Experimental results

Experiments find that SnS has a melting point of 870 °C.

Experiments find that ZrFe2 has a melting point of 1647 °C.

Experiments find that NiAs (P63/mmc, NiAs type) has a melting point of 968 °C.

Experiment gives Fe5Ge3 (P63/mmc, β, B8 (NiAs) type, congruent, 37.5 at.% Ge) a melting point of 1170 °C.

Experiment gives NdB6 a melting point of 2450 °C.

Experiment gives SiO2 (cubic) a melting point of 1713 °C.

Experiment gives BaTi3O7 (incongruent) a melting point of 1357 °C.

Experiment gives HfSi a melting point of 2142 °C.